formula & method & unit cell \\
\hline
MnO2 (γ, Pnam setting) & experiment & a = 9.323 Å, b = 4.453 Å, c = 2.848 Å \\
LaP2 (high-temperature LaAs2 type) & experiment & a = 8.883 Å, b = 13.942 Å, c = 8.825 Å \\
Mg2Al3 (R3m, β', hexagonal setting) & experiment & a = 19.968 Å, c = 48.911 Å \\
Ti3Bi (tetragonal) & experiment & a = 6.02 Å, c = 8.204 Å \\
MgAl2O4 (Fd-3m, spinel, natural crystal, after heating) & experiment & a = 8.085 Å \\
Al5Pt (decagonal quasicrystal, period along tenfold axis, rounded, along c) & experiment & c = 16 Å \\
Ag2Te (Fm-3m, intermediate-temperature fcc, 723 K) & experiment & a = 6.643 Å \\
K2OsNCl5 & experiment & a = 8.92 Å, b = 12.913 Å, c = 7.24 Å \\
FeSi (P213, FeSi type) & experiment & a = 4.487 Å \\
Ca2Mg(PO4)2(H2O)2 (collinsite) & experiment & a = 5.73 Å, b = 6.78 Å, c = 5.44 Å \\
PuTl3 (P63/mmc, disordered Mg type) & experiment & a = 3.458 Å, c = 5.519 Å \\
BaCrO3 (R-3m, 12R) & experiment & a = 5.662 Å, c = 27.752 Å \\
Lu3O(OH)5Cl2 (Y3O(OH)5Cl2 type) & experiment & a = 13.08 Å, b = 3.71 Å, c = 8.19 Å \\
Y3Fe5O12 (Ia-3d, powder, garnet) & experiment & a = 12.34 Å \\
TiSe2 (P-3m1, CdI2 type) & experiment & c = 6.003 Å \\
Cu2Tb2O5 (powder, orthorhombic indexing, short axis c') & experiment & c = 3.539 Å \\
Ni11As8 (P41212, maucherite) & experiment & a = 6.872 Å, c = 21.821 Å \\
H2 (close-packed hexagonal, 2 K) & experiment & a = 3.76 Å, c = 6.13 Å \\
Pd0.982Ti0.018 (Fm-3m, fcc) & experiment & a = 3.888 Å \\
Hg3TeCl4 (orthorhombic) & experiment & a = 11.522 Å, b = 12.14 Å, c = 12.683 Å \\
Zn2PO4(OH) (tarbuttite) & experiment & a = 5.657 Å, b = 6.432 Å, c = 5.521 Å \\
Te & experiment & a = 4.456 Å, c = 5.921 Å \\
Ga2S3 (β, B4, form above 550 C) & experiment & a = 3.7 Å, c = 6.04 Å \\
Ti0.99787O0.00213 (P63/mmc, α (cph), dilute O solid solution, 294 K) & experiment & a = 2.951 Å, c = 4.684 Å \\
SrSO4 (celestine) & experiment & a = 8.36 Å, b = 5.35 Å, c = 6.87 Å \\
(Ba0.7Sr0.3)0.995Nd0.005Ti0.995Mn0.005O3 (P4mm, ceramic, tetragonal perovskite) & experiment & a = 3.975 Å, c = 3.969 Å \\
MoC (fcc) & experiment & a = 4.28 Å \\
Mo (Im-3m, powder, bcc, filings annealed 1000 C for 3 h, 298 K) & experiment & a = 3.147 Å \\
Tb31(Fe4B4)27 (P42/n, Tb31(Fe4B4)27 type) & experiment & a = 7.049 Å, c = 105.81 Å \\
Sn19.3Cu1.7Zn3P19.9I8 (Pm-3n, type-I clathrate) & experiment & a = 10.892 Å \\
Ni4B3 (monoclinic) & experiment & a = 6.43 Å, b = 4.882 Å, c = 7.818 Å \\
Fe2VO4 (Fd-3m, spinel) & experiment & a = 8.419 Å \\